Reported measurements

In the laboratory, NH4H2PO4 (KDP type) shows an elastic constant C11 of 68.77 GPa.